{"formula": "Ni1.5Co1.5CrFeTi0.5 (polycrystal, fcc, spark plasma sintered, fine-grained, with oxide inclusions)", "source": "experimental", "Young's modulus [GPa]": 216}
{"formula": "Ag", "source": "experimental", "Young's modulus [GPa]": 79}
{"formula": "Ru (hexagonal, 298 K)", "source": "experimental", "Young's modulus [GPa]": 465}
{"formula": "Nb (Im-3m, polycrystal, bcc, recrystallized sheet, in vacuum, 298 K)", "source": "experimental", "Young's modulus [GPa]": 122.3}
{"formula": "Cu (electrodeposit, pyrophosphate bath)", "source": "experimental", "Young's modulus [GPa]": 117}
{"formula": "La", "source": "experimental", "Young's modulus [GPa]": 39.2}
{"formula": "Mg (polycrystal, hexagonal)", "source": "experimental", "Young's modulus [GPa]": 44}
{"formula": "Sc", "source": "experimental", "Young's modulus [GPa]": 79.4}